Reported measurements

## MnYb2Se4 (Fd-3m, spinel)
Measured results
Curie-Weiss temperature: -22 K

## Rh2MnTl (B2 (disordered Heusler))
Measured results
Curie-Weiss temperature: 90 K